Experimental results

- UAl2Cu (I4/mmm, TiAl3 type, for U-Al): bond length (lab-measured) 2.913 Å